Values from experiment

Experiments find that NiS (P63/mmc, NiAs type, for Ni) has an effective paramagnetic moment of 2.66 μB. Experiment gives CeS1.39 (I-43d, Th3P4 type, for Ce, 60 to 300 K) an effective paramagnetic moment of 2.45 μB. Experiment gives U0.98Th0.02Al2 (Curie-Weiss fit above 60 K, for U) an effective paramagnetic moment of 3 μB. Experiment gives Co0.5Ni0.5O1.71 (powder, average over Co and Ni, metastable, 150 to 320 K) an effective paramagnetic moment of 1.1 μB. Experiment gives K2MnO4 (for Mn) an effective paramagnetic moment of 1.71 μB. Experiment gives CrBr2(H2O)6 (for Cr, 324.8 K) an effective paramagnetic moment of 4.96 μB. Experiments find that K2OsF6 (for Os, 300 K) has an effective paramagnetic moment of 1.31 μB. Experiments find that Ba2TbBiO6 (polycrystal, monoclinic double perovskite, solid-state sample, for Tb) has an effective paramagnetic moment of 9.07 μB. Experiment gives MoCl5 (Curie law obeyed, for Mo) an effective paramagnetic moment of 1.67 μB. Experiment gives CrF3 (for Cr) an effective paramagnetic moment of 3.85 μB. Experiment gives CsCrF4 (P-62m, polycrystal, Curie-Weiss fit above 250 K, for Cr) an effective paramagnetic moment of 4 μB. Experiment gives TbBi (Fm-3m, NaCl type, for Tb) an effective paramagnetic moment of 9.52 μB. Experiments find that YbS (for Yb) has an effective paramagnetic moment of 0.33 μB. Experiments find that U0.4Y0.6Ga2 (P6/mmm, AlB2 type, for U) has an effective paramagnetic moment of 2.8 μB. Experiment gives K2Cu(SO4)2(H2O)6 (for Cu, 300 K) an effective paramagnetic moment of 1.91 μB. Experiment gives DyPd2Sn (Fm-3m, L2_1 (Heusler), for Dy) an effective paramagnetic moment of 10.83 μB. Experiment gives MnGeN2 (paramagnetic range, for Mn) an effective paramagnetic moment of 6.4 μB. Experiment gives UIr2Si2 (P4/nmm, CaBe2Ge2 type, for U, along c) an effective paramagnetic moment of 1.03 μB. Experiments find that K2Mn(SO4)2(H2O)6 (for Mn, 300 K) has an effective paramagnetic moment of 5.9 μB. Experiments find that EuFe4Sb12 (Im-3, polycrystal, filled skutterudite, after subtracting Fe contribution; Eu occupancy not determined, for Eu) has an effective paramagnetic moment of 6.8 μB. Experiment gives K2FeF5 (for Fe, 298 K) an effective paramagnetic moment of 4.87 μB. Experiments find that EuRu4P12 (Im-3, filled skutterudite, Curie-Weiss fit above 50 K, for Eu, along [100]) has an effective paramagnetic moment of 7.75 μB. Experiment gives Sm2O3 (for Sm, 298 K) an effective paramagnetic moment of 1.5 μB. Experiment gives FeGe (P6/mmm, CoSn type (B35), for Fe) an effective paramagnetic moment of 3.1 μB. Experiments find that EuTiO2.7H0.3 (perovskite, for Eu) has an effective paramagnetic moment of 7.65 μB. Experiment gives ErAl1.9Ni0.1 (for Er) an effective paramagnetic moment of 9.82 μB. Experiment gives KCrOF4 (for Cr, 298 K) an effective paramagnetic moment of 1.76 μB. Experiment gives Ho2(SO4)3(H2O)8 (mean moment at 300 K, for Ho, 300 K) an effective paramagnetic moment of 10.5 μB. Experiments find that EuCu2 (orthorhombic, for Eu) has an effective paramagnetic moment of 7.4 μB. Experiments find that Er5Si4 (orthorhombic, for Er) has an effective paramagnetic moment of 9.9 μB. Experiments find that CrF2 (distorted rutile, monoclinic, for Cr) has an effective paramagnetic moment of 4.9 μB. Experiment gives Gd2O3 (apparent moment at room temperature, for Gd, 298 K) an effective paramagnetic moment of 7.9 μB.